Experimental results

LiNbO3 (R3c, stoichiometric composition, approximate) by measurement -> ferroelectric Curie temperature 1210 °C
Bi0.68Pb0.22Ba0.1Fe0.68Ti0.32O3 (ceramic, approximate) by measurement -> ferroelectric Curie temperature 600 °C
(Na0.52K0.45)Li0.04Ta0.2Nb0.8O3 (ceramic) by measurement -> ferroelectric Curie temperature 340 °C
Pb(Zr0.49Ti0.51)0.94Mn0.021Sb0.016Dy0.008W0.014O3 (P4mm, ceramic, tetragonal perovskite, at 1 kHz, heating) by measurement -> ferroelectric Curie temperature 296 °C
Bi0.46Na0.47K0.01Ba0.06Ti0.98Nb0.02O3 (ceramic, 001-textured 75%, Bi4Ti3O12 template) by measurement -> ferroelectric Curie temperature 298 °C
K0.882Na0.118NbO3 (tetragonal-cubic transition, at 10 kHz) by measurement -> ferroelectric Curie temperature 409 °C
Pb0.98La0.02Zr0.5Ti0.5O3 (ceramic, tetragonal, nominal composition, pore-free) by measurement -> ferroelectric Curie temperature 376 °C
K3Li2Nb5O15 (ceramic, approximate value) by measurement -> ferroelectric Curie temperature 425 °C